Task: give the experimental result for YbOs4Sb12 (Im-3, filled skutterudite).
Answer: unit cell a = 9.32 Å

Q: What unit cell has been measured for Mg3SiO4F2 (norbergite, Pnmb setting, 298 K)?
A: a = 8.73 Å, b = 10.27 Å, c = 4.71 Å.